Measured properties

Experiments find that Al (hard temper) has a Young's modulus of 70 GPa.
Experiments find that Cr (whiskers, along their axis) has a Young's modulus of 240 GPa.
Experiment gives W (isotropic average from single-crystal elastic constants, 300 K) a Young's modulus of 410 GPa.
Experiment gives TiN (film, 300 nm RF-sputtered film on Zr60Ni10Cu20Al10 metallic glass, substrate effect removed with analytical model) a Young's modulus of 416 GPa.